Values from experiment

By experiment, one obtains for Si (neutral divacancy, for divacancy) a defect level below the conduction band of 0.39 eV.

Measurements on CdTe (donor, singly charged V_Te+, for Te vacancy) yield a defect level below the conduction band of 0.018 eV.